Measured properties

(Bi1.5Zn0.5)(Zn0.5Ta1.5)O7 (ceramic, cubic pyrochlore) by measurement -> static permittivity 71.4
La5Zn0.5Ti3.5O15 (ceramic, at 5.3 GHz) by measurement -> static permittivity 36.5
PbTiO3 (ceramic, perovskite, combustion-synthesized powder, sintered at 1150 C, 95-98% dense, 298 K) by measurement -> static permittivity 234
GaAs (high resistivity, 20 kHz to 3 MHz, 298 K) by measurement -> static permittivity 12.5
ZnO (300 K) by measurement -> static permittivity 8
TiO2 (film, grown by atomic layer epitaxy) by measurement -> static permittivity 60
SiC (cubic, 298 K) by measurement -> static permittivity 9.72
La6Mg4Ta2W2O24 (ceramic, microwave frequency, 95% dense) by measurement -> static permittivity 25.2